Values from experiment

Measurements on UAlMn (P63/mmc, MgZn2 type (C14)) yield a unit cell of a = 5.251 Å.
By experiment, one obtains for Fe(NH3)6(ClO4)2 (K2PtCl6 type) a unit cell of a = 11.52 Å.
Measurements on LaNi4Mg (F-43m, MgCu4Sn type) yield a unit cell of a = 7.179 Å.
Measurements on GaNiMnO4 (Fd-3m, cubic spinel, 298 K) yield a unit cell of a = 8.38 Å.
Measurements on TiO2 (TiO2(B)) yield a unit cell of a = 12.164 Å, b = 3.735 Å, c = 6.513 Å.
Measurements on Na8(AlSiO4)6(B(OH)4)2 (P-43n, cubic sodalite, high-temperature form, high-temperature form, at or above 310 K) yield a unit cell of a = 9.01 Å.
Measurements on Cu12As4S13 (I-43m, tetrahedrite, 298 K) yield a unit cell of a = 10.19 Å.
By experiment, one obtains for FeSe (P63/mmc, NiAs type, 298 K) a unit cell of a = 3.62 Å, c = 5.92 Å.
By experiment, one obtains for AuZn3 (primitive cubic) a unit cell of a = 7.893 Å.
Measurements on Cu(NH4)4(P3O9)2(H2O)4 yield a unit cell of a = 8.6 Å, b = 14.65 Å, c = 8.79 Å.
By experiment, one obtains for Fe0.6Tc0.4 (P42/mnm, sigma, annealed at 700 C) a unit cell of a = 9.01 Å, c = 4.713 Å.
Measurements on Si40P6I6.5 (Pm-3n, type-I clathrate) yield a unit cell of a = 10.13 Å.
By experiment, one obtains for Na2CO3 (natrite) a unit cell of a = 8.905 Å, b = 5.237 Å, c = 6.045 Å.
Measurements on Y0.8Tm0.2Se (Fm-3m, rock-salt) yield a unit cell of a = 5.722 Å.
Measurements on WSi2 (C20) yield a unit cell of a = 3.22 Å, c = 7.9 Å.
Measurements on Al3.92Cr0.50Si1.58O9.79 (mullite, 11.5 wt% Cr2O3) yield a unit cell of a = 7.57 Å, b = 7.712 Å, c = 2.902 Å.